Laboratory data

Q: What diffusion coefficient has been measured for Si (for Ga, 1429 K)?
A: 1e-12 cm²/s.

Task: give the experimental result for Ag0.655Cu0.345I (for Cu, 573 K).
Answer: diffusion coefficient 1.3e-05 cm²/s